Measurements on BaTiO3 (cubic to tetragonal transition) yield a ferroelectric Curie temperature of 120 °C.
By experiment, one obtains for Pb(Zn0.3333Nb0.6667)O3 (relaxor) a ferroelectric Curie temperature of 140 °C.